Experimental results

As measured, Ba0.6K0.4Fe2As2 is found to have a Debye temperature of 274 K.
As measured, Fe (from averaged sound velocities, elastic) is found to have a Debye temperature of 472 K.
As measured, WRe3 (I-43m, α-Mn type, calorimetric) is found to have a Debye temperature of 348 K.
SrF2 (Fm-3m, CaF2 type, diffraction, 298 K) was studied experimentally, and its Debye temperature equals 348 K.
As measured, C (graphite, low-temperature limit, from T^3 law, calorimetric) is found to have a Debye temperature of 420 K.
As measured, Rb (limit T to 0 K, calorimetric) is found to have a Debye temperature of 56 K.
H2 (solid, bulk solid hydrogen) was studied experimentally, and its Debye temperature equals 122 K.
RbCl (Fm-3m, rocksalt, zero-temperature value from experimental elastic constants, elastic) was studied experimentally, and its Debye temperature equals 169 K.